Reported measurements

Q: What defect level above the valence band has been measured for Ge (acceptor, one of two deep levels, for Mn)?
A: 0.16 eV.

Q: What defect level above the valence band has been measured for Si (donor, 0/+, interstitial Fe with substitutional B, for Fe-B pair)?
A: 0.1 eV.

Task: give the experimental result for GaAs (acceptor (-/0), substitutional on cation site, for Mn).
Answer: defect level above the valence band 0.11 eV

Task: give the experimental result for Si (double donor, interstitial, for Hf).
Answer: defect level above the valence band 0.32 eV

Q: What defect level above the valence band has been measured for Si (after electron irradiation, for vacancy-oxygen complex V-O3)?
A: 0.4 eV.

Task: give the experimental result for GaAs (acceptor, for Fe).
Answer: defect level above the valence band 0.5108 eV

Q: What defect level above the valence band has been measured for SiC (6H, acceptor, from fit to absorption band, for Al)?
A: 0.27 eV.

Task: give the experimental result for GaN (N site, for C).
Answer: defect level above the valence band 0.916 eV

Q: What defect level above the valence band has been measured for GaAs (double donor, lower level (+/2+), As on Ga site, for As antisite (EL2))?
A: 0.5 eV.

Task: give the experimental result for SiC (4H, acceptor, laser-doped, for B).
Answer: defect level above the valence band 0.29 eV

Q: What defect level above the valence band has been measured for GaAs (acceptor, for V)?
A: 1.27 eV.

Task: give the experimental result for GaAs (Cu-related hole trap, for Cu).
Answer: defect level above the valence band 0.43 eV

Task: give the experimental result for GaP (acceptor, approximate value, for Cu).
Answer: defect level above the valence band 0.8 eV

Q: What defect level above the valence band has been measured for Si (double donor, interstitial Mn; activation energy, capture cross-section is temperature-dependent, for Mn)?
A: 0.27 eV.

Q: What defect level above the valence band has been measured for GaAs (hole trap in MESFET near active/buffer layer interface, for Cr)?
A: 0.91 eV.

Q: What defect level above the valence band has been measured for GaAs (shallow acceptor, Ga site, for Cd)?
A: 0.035 eV.

Q: What defect level above the valence band has been measured for Ge (for Mn)?
A: 0.14 eV.

Q: What defect level above the valence band has been measured for Ge (acceptor, ionization energy, for Al)?
A: 0.0102 eV.

Q: What defect level above the valence band has been measured for GaAs (acceptor, one of five levels, for Cu)?
A: 0.44 eV.

Q: What defect level above the valence band has been measured for Si (Ni-related hole trap, for Ni)?
A: 0.33 eV.

Q: What defect level above the valence band has been measured for GaAs (acceptor, for Li)?
A: 0.51 eV.

Task: give the experimental result for Ge (Fd-3m, diamond, acceptor, for In).
Answer: defect level above the valence band 0.0112 eV

Q: What defect level above the valence band has been measured for GaAs (acceptor, third of five levels, for Cu)?
A: 0.19 eV.

Task: give the experimental result for Ge (double acceptor, first ionisation level, for Mn).
Answer: defect level above the valence band 0.16 eV

Task: give the experimental result for Ge (acceptor, substitutional, ionisation energy, for Ga).
Answer: defect level above the valence band 0.011 eV

Q: What defect level above the valence band has been measured for CdS (acceptor, for Cd vacancy)?
A: 0.8 eV.

Task: give the experimental result for ZnGeP2 (acceptor, Ge site, for In).
Answer: defect level above the valence band 0.4 eV

Task: give the experimental result for SiC (P63mc, 6H, isolated acceptor, for B).
Answer: defect level above the valence band 0.32 eV

Task: give the experimental result for SiC (P63mc, 6H, donor, quasi-cubic Si sites, for V).
Answer: defect level above the valence band 1.6 eV

Q: What defect level above the valence band has been measured for Si (diamond, donor, C_iO_i(0/+), for interstitial carbon-interstitial oxygen pair)?
A: 0.36 eV.

Task: give the experimental result for Si (acceptor, optical threshold for hole photoionisation, for Au, 80 K).
Answer: defect level above the valence band 0.61 eV

Q: What defect level above the valence band has been measured for Si (film, interstitial carbon-interstitial oxygen pair, p-type epitaxial Si, for CiOi complex)?
A: 0.36 eV.